- CrCl2 (CaCl2 type): unit cell (experimental) a = 5.974 Å, b = 6.624 Å, c = 3.488 Å